compound, source, magnetic order
Tb (helical phase at higher temperature), measured, ferromagnetic
GdMo6S8 (Chevrel), measured, antiferromagnetic
"MgV2O4 (Fd-3m, spinel)", measured, antiferromagnetic
UNi0.85Fe0.15AlH2.4, measured, antiferromagnetic
"ErP (ferromagnetic {111} sheets, alternately aligned)", measured, antiferromagnetic
FePt3 (Pm-3m), measured, antiferromagnetic
ErCrO3 (below spin reorientation at 9.4 K; weak ferromagnet above it), measured, antiferromagnetic
CrB2, measured, antiferromagnetic
NdCr3(BO3)4 (easy-plane magnetic structure), measured, antiferromagnetic
"NiO (halite, rhombohedrally distorted)", measured, antiferromagnetic
"UPt3 (very small ordered moment, coexists with superconductivity)", measured, antiferromagnetic
Sr3Cu3(PO4)4 (order between ferrimagnetic chains), measured, antiferromagnetic
Cu3Mo2O9, measured, antiferromagnetic
"NpSb (Fm-3m, NaCl type)", measured, antiferromagnetic
"TbMnO3 (Pnma, orthorhombic perovskite, incommensurate modulation along b)", measured, antiferromagnetic
"MnTe2 (Pa-3, cubic)", measured, antiferromagnetic
EuTl3, measured, antiferromagnetic
"FePt (P4/mmm, CuAu type, ordered state)", measured, ferromagnetic
"Mn2TiO4 (Fd-3m, β, cubic spinel)", measured, ferrimagnetic
EuSe (fcc), measured, antiferromagnetic
CeP (type 1 ordering), measured, antiferromagnetic
"FeS (troilite, near stoichiometric)", measured, antiferromagnetic
"Er0.85Th0.15 (P63/mmc, hcp, moments along c-axis)", measured, ferromagnetic
"BaIrO3 (9R, weak ferromagnetism)", measured, ferromagnetic
"CeRhAl4Si2 (commensurate, Q = (0,0,1/2), below second transition)", measured, antiferromagnetic
"Fe2SiO4 (fayalite, synthetic, low temperature)", measured, antiferromagnetic
"La2Fe2S5 (with weak ferromagnetic moment along [100] below 17 K, 4.2 K)", measured, antiferromagnetic
ScMnO3 (hexagonal), measured, antiferromagnetic
"CeP (Fm-3m, NaCl type, type I)", measured, antiferromagnetic
"PrVO3 (perovskite, canted)", measured, antiferromagnetic
Ce0.90La0.10Ru2Si2, measured, antiferromagnetic
Fe (fcc), measured, antiferromagnetic